Ca3Al2(SiO4)3 (grossular garnet, adiabatic, 1000 K) by measurement -> bulk modulus 158 GPa
Cu2O (Cu2O type, adiabatic, Hill average from single-crystal elastic constants, 293 K) by measurement -> bulk modulus 106 GPa